Measured properties

compound & method & unit cell \\
\hline
CdSiP2 (I-42d, chalcopyrite) & experiment & a = 5.68 Å, c = 10.43 Å \\
Al2(PO4)(SO4)(OH)(H2O)9 (sanjuanite, monoclinic) & experiment & a = 13.92 Å, b = 17.24 Å, c = 6.11 Å \\
AgCs2Bi(NO2)6 (Fm-3, K3Co(NO2)6 type) & experiment & a = 11.19 Å \\
LiFePO4 (olivine) & experiment & c = 4.69 Å \\
Co (β, fcc, 298 K) & experiment & a = 3.54 Å \\
Pb2CoTeO6 (ceramic, cubic) & experiment & a = 8 Å \\
Na3AsO3Se(H2O)12 & experiment & a = 9.22 Å, b = 13.02 Å, c = 14.05 Å \\
Zn5.5Ni1.5Ta2O12 (Fd-3m, spinel) & experiment & a = 8.57 Å \\
Sb2VO5 (stibivanite-2O) & experiment & a = 17.92 Å, b = 4.79 Å, c = 5.51 Å \\
Np2O5 (monoclinic) & experiment & b = 6.58 Å \\
Cs3BP2 & experiment & a = 9.83 Å, b = 9.67 Å, c = 9.86 Å \\
Hf3N4 (cubic) & experiment & a = 6.7 Å \\